compound	band gap (experimental) [eV]
In0.74Ga0.26As0.56P0.44 (direct)	0.96
ZnS (bulk)	3.67
Rb2ZnGe3S8 (triclinic)	3.24
TiO2 (P42/mnm, rutile, bulk, typical value)	3.0
In0.66Ga0.34As (direct, from critical-point fit, spectral ellipsometry, 298 K)	0.61
Fe2O3 (γ)	2.0
MoTe2 (2H, approximate value)	1.0
As2S3 (amorphous, glass)	2.5
TiO2 (P42/mnm, rutile, crystalline counterpart of passive film)	3.05
CdTe (direct, 298 K)	1.48
Tl4SnS4	2.0
WO3 (direct)	2.6
AlN (Varshni fit extrapolated to 0 K, 0 K)	6.23
SnTe (approximate)	0.3
Ce6Si4S17 (triclinic)	2.56
Sn (α, direct, zero-gap)	0.0
CdTe (F-43m, zinc blende, 0 K)	1.6
SiC (F-43m, 3C, 300 K)	2.4
C (diamond, indirect)	5.6
SrTiO3 (film, stoichiometric ALD film, photoconductivity)	3.0
AlSb (F-43m, zincblende)	1.65
ZnO (P63mc, wurtzite, direct, bulk)	3.37
ZnMoO4 (P2/c, wolframite)	3.22
AlAs	2.24
P (black, from intrinsic conduction at high temperatures, electrical measurements)	0.33
LiAlB14 (Imma, orthorhombic, indirect, optical absorption, 300 K)	1.82
NiO (Fm-3m, NaCl type, approximate experimental value)	4.0
GaAs (0 K value listed with Varshni parameters, 0 K)	1.52
MgO (Fm-3m, halite, approximate)	7.3
SbSeI (Pnma, SbSI type)	1.61
AlAs (cubic, indirect, 4.2 K)	2.23
AgInTe2	0.93